[experimental] LiAl11O17 (β-alumina, M+ self-diffusion, ideal formula, actual has excess M+, for Li, in the basal plane, 473 to 673 K): activation energy of diffusion = 8.71 kcal/mol